[experimental] In2O3 (cubic, 0 K): cohesive energy = 4.5 eV per atom
[experimental] VN (Fm-3m, NaCl type): cohesive energy = 6.4 eV per atom
[experimental] Al (0 K): cohesive energy = 3.3 eV per atom
[experimental] Si: cohesive energy = 4.3 eV per atom